Laboratory data

composition & method & linear thermal expansion coefficient [10⁻⁶/K] \\
\hline
Al (pure, 298 K) & experiment & 23.6 \\
SiC (ceramic, pressureless sintered, 293 to 1273 K) & experiment & 4.7 \\
PbTe (powder, smoothed fit to measured a(T), 150 K) & experiment & 18.7 \\
Mo (300 K) & experiment & 5.55 \\